Reported measurements

In the laboratory, Fe (polycrystal, cold-rolled textured sheet, along 45 deg to rolling direction) shows a Young's modulus of 201 GPa.